HoAl by measurement -> saturation moment per atom 3.1 μB
Co (Fm-3m, fcc, 0 K) by measurement -> saturation moment per atom 1.753 μB